Laboratory data

[measured] GaP (from conductivity slope or optical absorption edge, not stated which, 298 K): band gap = 2.2 eV
[measured] SnTe (size of gap, beyond band crossing in Pb-Sn-Te alloys, tunnel effect, 4.2 K): band gap = 0.3 eV
[measured] SiC (4H, exciton energy gap, lower than the band gap by the free-exciton binding energy): band gap = 3.3 eV
[measured] SiC (P63mc, 4H, excitonic energy gap, 4.2 K): band gap = 3.3 eV
[measured] K2Cu2Sn2Se6: band gap = 1.0 eV
[measured] OsP2 (Pnnm, C18): band gap = 1.2 eV
[measured] Te (electrical (thermal) gap, conductivity versus temperature): band gap = 0.3 eV
[measured] InP (cubic, direct, 4.2 K): band gap = 1.4 eV
[measured] SnTe (polycrystal, 8e+20 carriers per cm³, degenerate p-type, from fit to tunnel conductance, tunnelling spectroscopy, 4.2 K): band gap = 0.3 eV
[measured] InSe (direct, bulk, 298 K): band gap = 1.3 eV
[measured] Mg0.34Zn0.66O (P63mc, film, wurtzite, direct): band gap = 4.0 eV
[measured] Cu3SbS4 (298 K): band gap = 0.7 eV
[measured] Ga2O3 (approximate): band gap = 4.8 eV
[measured] GaN (bulk): band gap = 3.4 eV
[measured] GaP (298 K): band gap = 2.2 eV
[measured] SnS2: band gap = 2.2 eV
[measured] AlP (indirect, X minimum, 300 K): band gap = 2.5 eV
[measured] WSe2 (2H, bulk, indirect): band gap = 1.2 eV
[measured] CdS (approximate): band gap = 2.4 eV
[measured] SiC (α): band gap = 2.9 eV
[measured] TiO2 (Pbca, brookite): band gap = 3.1 eV
[measured] Ga0.25In0.75As0.5P0.5 (lattice-matched to InP): band gap = 0.9 eV
[measured] Bi2S3 (film): band gap = 1.7 eV
[measured] CdS: band gap = 2.5 eV
[measured] Si0.15Ge0.85 (diamond, approximate value): band gap = 0.9 eV
[measured] Fe2O3 (film, indirect, film reactively sputtered onto iron metal): band gap = 2.0 eV
[measured] PbTe (approximate value, 300 K): band gap = 0.3 eV
[measured] GaP (300 K): band gap = 2.2 eV
[measured] ZnS (bulk (large) crystals): band gap = 3.7 eV
[measured] InSe (bulk): band gap = 1.3 eV
[measured] KCuCe2S6 (approximate value): band gap = 2.0 eV
[measured] NaCl: band gap = 9.4 eV